- CuAlSe2 (approximate): band gap (measured) 2.7 eV
- CaBi2Nb2O9 (orthorhombic): band gap (measured) 3.46 eV
- SnS (indirect, infrared transmission, 300 K): band gap (measured) 1.08 eV
- Bi2O3 (powder, β, particles about 150 nm): band gap (measured) 2.75 eV
- InSb: band gap (measured) 0.2 eV
- LaOCuTe (P4/nmm, ZrCuSiAs type): band gap (measured) 2.3 eV
- Sb2O3 (senarmontite): band gap (measured) 4.2 eV
- AgInTe2 (I-42d, chalcopyrite): band gap (measured) 0.95 eV
- CdSe (series limit of first exciton series, exciton magneto-absorption spectroscopy): band gap (measured) 1.84 eV
- ZnO (F-43m, zinc blende): band gap (measured) 3.27 eV
- Si (diamond, 300 K): band gap (measured) 1.09 eV
- CuGaS2 (I-42d, chalcopyrite): band gap (measured) 2.44 eV